Laboratory data

## Fe0.3Co0.7Si (P213, B20, helimagnetic ordering)
Measured results
Néel temperature: 7 K

## Au80Cr20 (disordered, approximate)
Measured results
Néel temperature: 270 K